Measured properties

composition & method & density [g/cm³] \\
\hline
CdCl2 (rhombohedral, 298 K) & experiment & 4.1 \\
Mg3Bi2 (hexagonal) & experiment & 5.9 \\
BaPd5 (P6/mmm, CaCu5 type, X-ray density) & experiment & 9.7 \\
Te (trigonal) & experiment & 6.2 \\
Ag3.15Sb0.85 (Pmm2, dyscrasite) & experiment & 9.7 \\
KAl2BSi3O10(OH)2 (C2/c, boromuscovite-2M1, calculated from X-ray cell) & experiment & 2.9 \\
Cs2SeO4 & experiment & 4.5 \\
MgCu2 (400 K) & experiment & 5.7 \\